Measured properties

Task: give the experimental result for I2O4 (129I, relative to ZnTe; site with coupling +3016 MHz, for I, 80 K).
Answer: isomer shift 2.6 mm/s

Task: give the experimental result for Fe2O3 (R-3c, powder, hematite, against metallic iron, for Fe, 77 K).
Answer: isomer shift 0.46 mm/s

Q: What isomer shift has been measured for Mn2SnO4 (Fd-3m, spinel, relative to SnO2, for Sn, 298 K)?
A: 0.25 mm/s.

Task: give the experimental result for Pd2MnSb (Fm-3m, L2_1, relative to InSb at 100 K, for Sb, 100 K).
Answer: isomer shift 1.2 mm/s